Laboratory data

When NiNb2O6 is measured, the Néel temperature is 6 K.
Researchers measured Cu2OSeO3 (P213, bulk, helimagnetic ordering temperature) and found that its Néel temperature is 59 K.
When CsMnI3 (lower of two transitions) is measured, the Néel temperature is 8.21 K.
When TmFeO3 (orthorhombic distorted perovskite, canted antiferromagnet, printed as Curie temperature) is measured, the Néel temperature is 631 K.
When FeGeO3 (R-3, ilmenite type, approximate) is measured, the Néel temperature is 79 K.
Researchers measured Yb2O2S (P-3m1) and found that its Néel temperature is 3 K.
When Ba7CuFe6F34 (C2/m) is measured, the Néel temperature is 8.7 K.
When Cr0.9065Mo0.0935 is measured, the Néel temperature is 197 K.
Researchers measured Ho (P63/mmc, cph, incommensurate) and found that its Néel temperature is 132 K.
Researchers measured LaFeO3 (distorted perovskite) and found that its Néel temperature is 740 K.
Researchers measured Na2CoFeF7 and found that its Néel temperature is 80 K.
When Co2Ti is measured, the Néel temperature is 43 K.
Researchers measured Ni(NO3)2(H2O)2 and found that its Néel temperature is 4.105 K.
Researchers measured TbCrO3 (N1, highest of several magnetic transitions) and found that its Néel temperature is 158 K.
When CaFe2O4 (approximate) is measured, the Néel temperature is 200 K.
When FeCO3 is measured, the Néel temperature is 38 K.
When RuSr2GdCu2O8 (P4/mmm, Ru1212, Ru sublattice order, approximate) is measured, the Néel temperature is 136 K.
Researchers measured NdPd2Ge (Pnma, Fe3C type) and found that its Néel temperature is 1.7 K.
When NaVS2 (type II, approximate; simultaneous first-order structural distortion) is measured, the Néel temperature is 50 K.
Researchers measured Mn0.2Cr0.8Sb and found that its Néel temperature is 588 K.
When Co0.2Cu0.2Mg0.2Ni0.2Zn0.2O (Fm-3m, powder, rock-salt, nanocrystalline powder) is measured, the Néel temperature is 106 K.
Researchers measured CrSb and found that its Néel temperature is 670 K.
Researchers measured NpC and found that its Néel temperature is 310 K.
When CoO (Fm-3m, NaCl type, from 111Cd probe) is measured, the Néel temperature is 291.2 K.
Researchers measured TbMn2Ge2 (Mn sublattice) and found that its Néel temperature is 413 K.
Researchers measured FeS (NiAs-type) and found that its Néel temperature is 588 K.
Researchers measured CrN (first-order transition) and found that its Néel temperature is 287 K.
Researchers measured Tb (polycrystal, paramagnetic to helical, at 50 Oe) and found that its Néel temperature is 229.5 K.
Researchers measured MnAu2 (helimagnetic order, metamagnetic in strong fields) and found that its Néel temperature is 365 K.
When Tb (α, hexagonal sites) is measured, the Néel temperature is 230 K.
When YBa1.5K0.5(Cu0.95Fe0.05)3O6.1 (tetragonal, second of two magnetic Fe sites in Cu(2) layer, approximate) is measured, the Néel temperature is 450 K.
When YbMnO3 (hexagonal, Mn spin ordering) is measured, the Néel temperature is 90 K.